Reported measurements

| formula | vacancy migration energy [eV], lab-measured |
|---|---|
| Pt (monovacancy) | 1.38 |
| LiCl (cation migration, for Li) | 0.4 |
| Ni (approximate value) | 1 |
| Pt (Fm-3m, fcc) | 1.38 |
| Cu0.7Zn0.3 (α) | 0.64 |
| LiH (for Li, 513 to 903 K) | 0.53 |
| W (bcc) | 1.7 |
| NaF (analysis including long-range electrostatic interactions, for F) | 1.46 |
| KCl (for Cl) | 0.95 |
| Zn (hcp) | 0.42 |
| LiF (cation vacancy, for Li) | 0.7 |
| AgCl (Fm-3m, rocksalt, defect interactions neglected, for Ag) | 0.32 |
| KI (anion vacancy, for I) | 1.5 |
| Ge (singly negatively charged vacancy, n-type, irradiated) | 0.42 |
| AgBr (for Ag, 473 to 573 K) | 0.3 |
| Bi3.15Nd0.85Ti3O12 (ceramic, relaxation activation energy of oxygen vacancy hopping, for O) | 0.94 |